ZrN (cubic (A1)) was studied experimentally, and its microindentation hardness equals 1990 kgf/mm².
As measured, OsB1.6 is found to have a microindentation hardness of 1878 kgf/mm².
As measured, Cu2SnTe3 (F-43m, B3) is found to have a microindentation hardness of 201 kgf/mm².
As measured, TiN0.87 (load 100 g) is found to have a microindentation hardness of 1800 kgf/mm².
TaBe12 (tetragonal) was studied experimentally, and its microindentation hardness equals 720 kgf/mm².
VB2 (30 g load) was studied experimentally, and its microindentation hardness equals 2800 kgf/mm².
WC (load 30 g) was studied experimentally, and its microindentation hardness equals 1780 kgf/mm².
TaC (50-100 g load) was studied experimentally, and its microindentation hardness equals 1600 kgf/mm².
V3N (hexagonal) was studied experimentally, and its microindentation hardness equals 1900 kgf/mm².
As measured, Bi0.466Sb0.534 (polycrystal, 10 g load, homogeneous grains, melt cooled at 3600 deg/min, 298 K) is found to have a microindentation hardness of 103 kgf/mm².
As measured, Cu3Au (disordered, quenched from 650 C, 20 g load, 30 s dwell, 293 K) is found to have a microindentation hardness of 94.6 kgf/mm².
As measured, Mn (film, electrodeposited, 0.26% S in deposit) is found to have a microindentation hardness of 980 kgf/mm².